Experimental results

| composition | plasma energy [eV], lab-measured |
|---|---|
| Al | 15 |
| KC24 (unscreened, graphite intercalation compound) | 3.5 |
| Al | 12 |
| Zn | 10 |
| Ag | 9 |
| Al (Drude fit with constant interband permittivity) | 13 |
| TiN (film, near-stoichiometric sputtered film, deposited at 400 C, high bias, highest value) | 7.8 |
| TiN1.1 (film, unscreened; 100 nm film deposited at room temperature, -40 V bias; x approximate) | 5 |
| Au2Pb (total of broad and narrow Drude terms, averaged over 9-300 K) | 3.9 |
| Al (film, intraband Drude strength, 198 K) | 13 |
| K2Pt(CN)4Br0.3(H2O)3 (light polarised along Pt chains, along c) | 2.9 |